CdMn2O4 (spinel) was studied experimentally, and its Néel temperature equals 70 K.

Sm (dhcp) was studied experimentally, and its Néel temperature equals 27 K.

Fe3(PO4)2(H2O)4 was studied experimentally, and its Néel temperature equals 15.3 K.

As measured, FeOOH (Pnma, goethite, defect-free bulk, approximate) is found to have a Néel temperature of 400 K.

As measured, KFeF3 (Pm-3m, polycrystal, cubic perovskite) is found to have a Néel temperature of 113 K.

KMnF4(H2O) (C2/c, canted antiferromagnet (weak ferromagnetism)) was studied experimentally, and its Néel temperature equals 8.45 K.

DyFeWO6 (Pna21, Fe and Dy moments order together) was studied experimentally, and its Néel temperature equals 18 K.

As measured, CrUO4 (Pbcn) is found to have a Néel temperature of 45 K.

As measured, PrAgSn (P63/mmc, CaIn2 type) is found to have a Néel temperature of 9 K.

K2ReCl6 was studied experimentally, and its Néel temperature equals 11.9 K.

As measured, (NH3)KRb2C60 (powder) is found to have a Néel temperature of 76 K.

As measured, HoOs2Si2 is found to have a Néel temperature of 19 K.

(Cu0.95Ni0.05)3Mo2O9 (5.0% Ni substituted for Cu) was studied experimentally, and its Néel temperature equals 8.8 K.

DyVO4 (zircon type, orthorhombically distorted below 14 K, approximate) was studied experimentally, and its Néel temperature equals 3 K.

MnPt (P4/mmm, CuAuI type, atomically ordered) was studied experimentally, and its Néel temperature equals 975 K.

La2CuO4 (maximum observed) was studied experimentally, and its Néel temperature equals 328 K.

Tb (P63/mmc, α, hcp) was studied experimentally, and its Néel temperature equals 230 K.

As measured, UIr2Si2 (P4/nmm, CaBe2Ge2 type) is found to have a Néel temperature of 6 K.

As measured, DyCrO3 (second transition, Dy spin ordering; Cr orders at higher temperature) is found to have a Néel temperature of 2.01 K.

FeF2 (approximate value) was studied experimentally, and its Néel temperature equals 80 K.

As measured, MnO (Fm-3m, rock-salt) is found to have a Néel temperature of 116 K.

As measured, CePt2In7 is found to have a Néel temperature of 5.2 K.

GdAuGa was studied experimentally, and its Néel temperature equals 6 K.

Cr (bcc, first-order transition, incommensurate spin-density wave) was studied experimentally, and its Néel temperature equals 312 K.